Rb2Te
Bandgap: 3.3 eV

RbCuTeS3
Bandgap: 1.95 eV